Experimental results

compound	superconducting temperature (experimental) [K]
YBa2Cu3O6.6 (polycrystal, approximate; oxygen content 6.6 to 6.7, Zr-gettered)	60
RuSr2GdCu2O8 (ceramic, Ru-1212, onset; oxygen deficient, 8-delta)	55
Nb3Sn (Pm-3n, A15, bronze-processed wire filaments, reacted 800 C/70 h)	17.9
Yb0.6Ca0.4Ba1.6Sr0.4Cu3O6 (approximate maximum, at Ca solubility limit)	50